Measured properties

## Sm (α, hexagonal)
Lab-measured results
unit cell: a = 3.62 Å, c = 26.25 Å

## Hg3Te2Br2 (cubic)
Lab-measured results
unit cell: a = 9.589 Å

## MnO2 (orthorhombic)
Lab-measured results
unit cell: a = 9.27 Å, b = 2.87 Å

## Na1.8K1.4Mg0.6Al4.4Si31.6O72(H2O)18 (powder, ferrierite, natural mineral)
Lab-measured results
unit cell: a = 19.01 Å, b = 14.135 Å, c = 7.486 Å

## Sr6.1Ca3.3Bi0.1Y0.3Cu16.4O29 ((M2Cu2O3)5(CuO2)7 type)
Lab-measured results
unit cell: a = 11.346 Å, b = 12.996 Å, c = 19.586 Å

## YbIr2Zn20 (Fd-3m, CeCr2Al20 type)
Lab-measured results
unit cell: a = 14.187 Å

## Th3Al2 (P4/mbm, tetragonal)
Lab-measured results
unit cell: a = 8.134 Å, c = 4.221 Å

## HI (Fm-3m, I, 130 K)
Lab-measured results
unit cell: a = 6.29 Å

## LaRh2As2 (tetragonal)
Lab-measured results
unit cell: a = 4.315 Å, c = 9.862 Å

## Gd (hexagonal)
Lab-measured results
unit cell: a = 3.64 Å, c = 5.78 Å

## LaGaO3 (orthorhombic)
Lab-measured results
unit cell: a = 5.519 Å, b = 5.494 Å, c = 7.77 Å

## AlB12 (γ-AlB12 type, orthorhombic)
Lab-measured results
unit cell: a = 16.573 Å, b = 17.51 Å, c = 10.144 Å

## Yb2GeO5 (monoclinic, unique axis c setting)
Lab-measured results
unit cell: a = 14.78 Å, b = 10.44 Å, c = 6.78 Å

## HoBr3 (R-3, FeCl3 type)
Lab-measured results
unit cell: a = 7.072 Å, c = 19.15 Å

## CaFeSiO4 (kirschsteinite, olivine type, synthetic)
Lab-measured results
unit cell: a = 4.875 Å, b = 11.159 Å, c = 6.441 Å

## CoMnSn (P63/mmc, powder, Ni2In type, 80 K)
Lab-measured results
unit cell: a = 4.248 Å, c = 5.344 Å

## MgSiO3 (clinoenstatite)
Lab-measured results
unit cell: a = 9.61 Å, b = 8.82 Å, c = 5.2 Å

## DyFeO3 (orthorhombic perovskite)
Lab-measured results
unit cell: a = 5.3 Å, b = 5.6 Å, c = 7.62 Å

## SmFeB4 (YCrB4 type, 298 K)
Lab-measured results
unit cell: a = 5.958 Å, b = 11.53 Å, c = 3.465 Å

## Cu3SnS4 (I-42m, film, kuramite)
Lab-measured results
unit cell: a = 5.42 Å, c = 10.86 Å

## Mg3(BO3)2 (kotoite)
Lab-measured results
unit cell: a = 5.42 Å, b = 8.44 Å, c = 4.52 Å

## Sc2FeIr5B2 (P4/mbm, Ti3Co5B2 type, 298 K)
Lab-measured results
unit cell: a = 9.373 Å, c = 3.028 Å

## CsGaTiO4 (powder, ABW type, Imma setting)
Lab-measured results
unit cell: a = 9.147 Å, b = 5.776 Å, c = 9.934 Å

## TiCoGe (P-62m, Fe2P type, hexagonal)
Lab-measured results
unit cell: a = 6.222 Å, c = 3.727 Å